Laboratory data

- CdS: elastic constant C44 (experimental) 14.3 GPa
- K: elastic constant C44 (experimental) 2.64 GPa
- RbCl (Fm-3m, B1, adiabatic, 298 K): elastic constant C44 (experimental) 4.75 GPa
- SnF2 (monoclinic, Cartesian axes 1 along a, 2 along b, 293 K): elastic constant C44 (experimental) 17.35 GPa
- Mn3Al2Si3O12 (spessartite, garnet, 95 mol% spessartite, 298 K): elastic constant C44 (experimental) 95.2 GPa
- TiC0.91 (298 K): elastic constant C44 (experimental) 178.8 GPa
- Mo (adiabatic, 500 K): elastic constant C44 (experimental) 104.7 GPa
- Na1.87Mg1.18Si4.94O12 (garnet, 298 K): elastic constant C44 (experimental) 114 GPa
- InSb (150 K): elastic constant C44 (experimental) 30.96 GPa
- Mg2SiO4 (forsterite (olivine)): elastic constant C44 (experimental) 65.9 GPa
- NH4Cl (solid, 210 K): elastic constant C44 (experimental) 11.5 GPa
- Fe0.83Ga0.17: elastic constant C44 (experimental) 128 GPa
- K (cubic, 295 K): elastic constant C44 (experimental) 1.88 GPa
- PbTe (altaite, 298 K): elastic constant C44 (experimental) 13.43 GPa
- V (300 K): elastic constant C44 (experimental) 43.2 GPa
- Ag0.97Sn0.03: elastic constant C44 (experimental) 45.8 GPa
- LiH (natural Li isotopes, adiabatic, 298 K): elastic constant C44 (experimental) 42.4 GPa
- Mg3Al2Si3O12 (Ia-3d, pyrope, garnet, 298 K): elastic constant C44 (experimental) 90 GPa
- Ni (Fm-3m, fcc): elastic constant C44 (experimental) 125 GPa
- Gd3Ga5O12 (Ia-3d, garnet): elastic constant C44 (experimental) 90.4 GPa
- SiO2 (P42/mnm, stishovite (rutile structure), 298 K): elastic constant C44 (experimental) 252 GPa
- Al2O3 (sapphire, shear modulus on the basal plane, 298 K): elastic constant C44 (experimental) 147 GPa
- Sn (I41/amd, β (white tin), tetragonal, adiabatic, 301 K): elastic constant C44 (experimental) 21.9 GPa
- (ZrO2)0.821(Y2O3)0.179 (cubic): elastic constant C44 (experimental) 69.1 GPa
- CaCO3 (aragonite, 298 K): elastic constant C44 (experimental) 41 GPa
- Fe0.704Cr0.202Ni0.094 (fcc): elastic constant C44 (experimental) 126.2 GPa
- Al2O3 (R-3c, alpha, 298 K): elastic constant C44 (experimental) 147.5 GPa
- Mn0.61Zn0.35Fe2.04O4 (Fd-3m, spinel, 300 K): elastic constant C44 (experimental) 102.7 GPa
- Nb: elastic constant C44 (experimental) 30.97 GPa
- Al2O3 (R-3c, sapphire, synthetic, 293 K): elastic constant C44 (experimental) 147.4 GPa
- Al (77 K): elastic constant C44 (experimental) 30.6 GPa
- NaFe3B3Al6Si6O27(OH)3F (schorl (tourmaline)): elastic constant C44 (experimental) 65 GPa